Measured properties

(NH4)(UO2)(VO4)(H2O)2.5 (powder) was studied experimentally, and its unit cell equals a = 13.29 Å, b = 16.21 Å, c = 12.05 Å.

As measured, CaCe2(CO3)3F2 (parisite, natural mineral with mixed rare earths, from subcell) is found to have a unit cell of a = 7.09 Å, c = 83.88 Å.

As measured, InSbSe3 (α, orthorhombic) is found to have a unit cell of b = 14.02 Å.

As measured, BaNaP3O9(H2O)3 is found to have a unit cell of a = 7.07 Å, b = 9.07 Å, c = 9.91 Å.

As measured, Ca10(PO4)6(OH)0.4Cl1.6 (powder, apatite) is found to have a unit cell of a = 9.6 Å, c = 6.82 Å.

CaB3O3(OH)5(H2O)4 (inyoite) was studied experimentally, and its unit cell equals a = 10.62 Å, b = 12.07 Å, c = 8.41 Å.

As measured, Mn3Al2(SiO4)3 (Ia-3d, garnet) is found to have a unit cell of a = 11.59 Å.

NbOI2 (monoclinic) was studied experimentally, and its unit cell equals a = 15.08 Å, b = 3.92 Å, c = 7.48 Å.

TiAs (P63/mmc, α, TiAs type (B_i)) was studied experimentally, and its unit cell equals a = 3.65 Å.

As measured, (LaS)1.20CrS2 (misfit layer, common to both subcells) is found to have a unit cell of a = 5.94 Å.

FeTeO3(OH)(H2O) (sonoraite) was studied experimentally, and its unit cell equals a = 10.98 Å, b = 10.27 Å, c = 7.92 Å.

As measured, Ni53.1Mn26.6Ga20.3 (14M martensite) is found to have a unit cell of a = 4.26 Å, b = 5.43 Å, c = 29.54 Å.

Al3(UO2)(PO4)3(OH)2(H2O)13 (moreauite) was studied experimentally, and its unit cell equals a = 23.41 Å, b = 21.44 Å, c = 18.34 Å.

InGaZn2O5 (P63/mmc, (1,2)-type) was studied experimentally, and its unit cell equals a = 3.29 Å, c = 22.52 Å.

BaLa2Fe2O7 (tetragonal, approximate value) was studied experimentally, and its unit cell equals a = 3.95 Å.

ZrO2 (P42/nmc, tetragonal) was studied experimentally, and its unit cell equals a = 3.6 Å, c = 5.19 Å.

As measured, Bi4V2O11 (I4/mmm, γ, tetragonal, high-temperature phase, measured at elevated temperature) is found to have a unit cell of a = 3.99 Å, c = 15.42 Å.

BaTiO3 (tetragonal perovskite, c/a 1.01) was studied experimentally, and its unit cell equals a = 3.99 Å.

Mg2Na3P5O16 (P2/a setting) was studied experimentally, and its unit cell equals a = 18.62 Å, b = 6.84 Å, c = 5.17 Å.

K2PbCu(NO2)6 (cubic cell) was studied experimentally, and its unit cell equals a = 10.66 Å.

SnMgCu (CaF2 type) was studied experimentally, and its unit cell equals a = 6.26 Å.

As measured, Sb2MgO4 (P42/mbc, Pb3O4 type) is found to have a unit cell of a = 8.45 Å, c = 5.91 Å.

As measured, Fe3C (cementite) is found to have a unit cell of a = 5.09 Å, b = 6.74 Å, c = 4.52 Å.

LaCu2Si2 (I4/mmm, powder, ThCr2Si2 type, 300 K) was studied experimentally, and its unit cell equals a = 4.15 Å, c = 9.93 Å.

Pr(OH)2Cl (1s monoclinic) was studied experimentally, and its unit cell equals a = 6.24 Å.

As measured, Ti3SiC2 (P63/mmc) is found to have a unit cell of c = 17.67 Å.

As measured, TeCl4 (monoclinic) is found to have a unit cell of a = 17.05 Å, b = 10.41 Å, c = 15.26 Å.

As measured, Ta2O5 (β) is found to have a unit cell of a = 6.2 Å, b = 3.66 Å, c = 3.89 Å.

Fe2Al9Si4O23(OH) (staurolite) was studied experimentally, and its unit cell equals a = 7.82 Å, b = 16.52 Å, c = 5.63 Å.

UBi (Fm-3m, NaCl type) was studied experimentally, and its unit cell equals a = 6.4 Å.

As measured, YbZrF7 (Pm-3m, cubic, disordered) is found to have a unit cell of a = 4.07 Å.

Cr7Se8 (monoclinic, face-centred cell, F2/m setting) was studied experimentally, and its unit cell equals a = 12.67 Å, b = 7.37 Å, c = 11.98 Å.